Experimental results

Si (film, maximum, strongly oriented rf sputtered film on sapphire) by measurement -> electron mobility 256 cm²/(V s)
In2Se3 (α, n-type) by measurement -> electron mobility 10 cm²/(V s)
GaAs (n-type, doped, 295 K) by measurement -> electron mobility 8500 cm²/(V s)
Ga0.47In0.53As (n = 3.46e14 cm-3 at 300 K, Hall, 77 K) by measurement -> electron mobility 70000 cm²/(V s)
Ga2O3 (C2/m, β, maximum experimental value, 298 K) by measurement -> electron mobility 172 cm²/(V s)
Ge (n-type, Sb-doped, 297 K Hall coefficient -1000 cm3/C, Hall, 297 K) by measurement -> electron mobility 3510 cm²/(V s)
TaC (Hall, 298 K) by measurement -> electron mobility 0.71 cm²/(V s)
Si (300 K) by measurement -> electron mobility 1420 cm²/(V s)